Values from experiment

composition & method & electron mass [m_e] \\
\hline
PbTe (band edge, L valley, T <= 8 K, longitudinal) & experiment & 0.214 \\